Values from experiment

compound	density (experimental) [g/cm³]
C (amorphous, film, tetrahedral amorphous carbon (ta-C), 80% sp3, hydrogen-free)	2.9
Be3Al2Si6O18 (P6/mcc, beryl, synthetic emerald, Cr-doped)	2.65
Na0.81K0.19AlSi3O8 (synthetic high-temperature alkali feldspar series)	2.594
SiC (α, hexagonal)	3.2
Pb2SO5 (lanarkite)	6.9
W (298 K)	19.22
NaFe3(PO4)2(OH)4(H2O)2 (cyrilovite)	3.081
Bi(NO3)3(H2O)5 (printed as specific gravity)	2.83
Mg (rounded value, 298 K)	1.74
Sn (gray, specific gravity relative to water, 293 K)	5.75
Mg2(B4O5(OH)4)2(H2O) (halurgite, calculated from X-ray cell)	2.25
NH4PF6 (cubic, 291 K)	2.18
Fe60Ni20B20 (amorphous, 298 K)	7.55
NaClO3 (293 K)	2.49
CO2 (solid, initial density of shock-experiment sample, 194.7 K)	1.54
Er2Al	8.062